According to lab measurements, Li2Ca (P63/mmc, MgZn2 type (C14)) has a unit cell of a = 6.26 Å, c = 10.25 Å.

According to lab measurements, Ti3O2 (P6/mmm, 298 K) has a unit cell of a = 4.992 Å, c = 2.879 Å.

In the laboratory, MnF2 (P42/mnm, rutile, 298 K) shows a unit cell of c = 3.309 Å.

According to lab measurements, (TeF3)2SO4 has a unit cell of a = 8.758 Å, b = 8.983 Å, c = 9.946 Å.

According to lab measurements, Al2Ca3(SiO4)3 (grossularite) has a unit cell of a = 11.87 Å.

In the laboratory, WB (β, CrB type) shows a unit cell of a = 3.19 Å, b = 8.4 Å, c = 3.07 Å.

According to lab measurements, K0.57WO3 (tetragonal) has a unit cell of a = 12.317 Å, c = 3.841 Å.

In the laboratory, La2CuO4 (orthorhombic Cmca, 5 K) shows a unit cell of a = 5.339 Å, b = 13.1 Å, c = 5.422 Å.

According to lab measurements, NH4BF4 (orthorhombic) has a unit cell of a = 7.278 Å, b = 9.072 Å, c = 5.678 Å.

In the laboratory, Pm (P63/mmc, polycrystal, dhcp, approximate, contains about 2% Sm, 298 K) shows a unit cell of a = 3.65 Å, c = 11.65 Å.

In the laboratory, Mg2TiO4 (Fd-3m, spinel, 298 K) shows a unit cell of a = 8.444 Å.

In the laboratory, La2Pb(GeS4)2 (trigonal) shows a unit cell of a = 9.061 Å, c = 27.187 Å.

According to lab measurements, CaAl2O4 (powder, monoclinic) has a unit cell of a = 8.7 Å, b = 8.092 Å, c = 15.191 Å.

In the laboratory, LaNiGa (EuNiGe type, monoclinic, gamma = 106.35 deg) shows a unit cell of a = 6.679 Å, b = 6.097 Å, c = 6.341 Å.

According to lab measurements, Y6MnSi2S14 (hexagonal) has a unit cell of a = 9.85 Å, c = 5.63 Å.

According to lab measurements, ZrSi2 (ZrSi2 type) has a unit cell of a = 3.724 Å, b = 14.76 Å, c = 3.67 Å.

According to lab measurements, CaAl1.98Si0.02O3.98N0.02 (powder, monoclinic) has a unit cell of a = 8.671 Å, b = 8.092 Å, c = 15.198 Å.

In the laboratory, NH4HCO3 (teschemacherite) shows a unit cell of a = 7.255 Å, b = 10.709 Å, c = 8.746 Å.

In the laboratory, SmH3 (hexagonal (hcp metal sublattice)) shows a unit cell of a = 3.77 Å, c = 6.77 Å.

According to lab measurements, AlP (F-43m, zincblende) has a unit cell of a = 5.464 Å.

In the laboratory, CaNdAlO4 (I4/mmm, K2NiF4 type) shows a unit cell of a = 3.688 Å, c = 12.15 Å.

According to lab measurements, OsTe2 (pyrite type) has a unit cell of a = 6.382 Å.

According to lab measurements, UNi5 (F-43m, AuBe5 type) has a unit cell of a = 6.783 Å.

According to lab measurements, Ta2C (P-3m1, hexagonal) has a unit cell of a = 3.1 Å, c = 4.93 Å.

According to lab measurements, Y0.95Tb0.05Ta0.8Nb0.2O4 (powder, M' monoclinic) has a unit cell of a = 5.301 Å, b = 5.45 Å, c = 5.112 Å.

In the laboratory, Fe14BY2H4.5 (tetragonal) shows a unit cell of a = 8.774 Å, c = 12.168 Å.

According to lab measurements, Cu1.97S (djurleite, orthorhombic) has a unit cell of a = 26.95 Å, b = 15.71 Å, c = 13.56 Å.

According to lab measurements, Ti0.85Mo0.15 (P6/mmm, ω, after quenching and high-pressure soaking; composition approximate) has a unit cell of a = 4.587 Å, c = 2.808 Å.

According to lab measurements, YBa2Cu2.91Co0.09O7.05 (tetragonal 1-2-3) has a unit cell of a = 3.861 Å, c = 11.681 Å.

According to lab measurements, CoGaRhO4 (Fd-3m, spinel, quenched from 1073 K) has a unit cell of a = 8.457 Å.

According to lab measurements, InPO4(H2O)2 (β, monoclinic) has a unit cell of a = 5.451 Å.

According to lab measurements, YbPtP (P-6m2, AlB2-type) has a unit cell of a = 4.077 Å, c = 3.777 Å.